Values from experiment

| compound | static permittivity, measured |
|---|---|
| Pb0.94Sr0.06Ti0.47Zr0.53O3 (ceramic, poled, constant strain (clamped), along a) | 730 |
| Sr0.105K0.425Bi0.455TiO3 (ceramic, perovskite, 298 K) | 1000 |
| CaTiO3 (film, crystalline film on carbon electrode, CET 1.13 nm) | 105 |
| NaCl (ceramic, microwave frequency, cold sintered at room temperature, about 94.5% dense) | 5.55 |
| Pb0.91La0.09Zr0.635375Ti0.342125O3 (film, 1 kHz-1 MHz, low field) | 1000 |
| Pr0.7Gd0.3TiNbO6 (ceramic, at microwave frequency) | 48 |
| Ag3AsS3 (proustite, along c, 295 K) | 21.4 |
| ZnS (eps11, clamped, at 10 kHz, 77 K) | 8.08 |
| ZnS (zincblende) | 8.3 |
| Pb0.7Ca0.3ZrO3 (ceramic, at microwave frequencies) | 132 |
| Mn2P2O7 (ceramic, microwave frequency) | 7.34 |
| CdCr2Se4 (79 K) | 10.27 |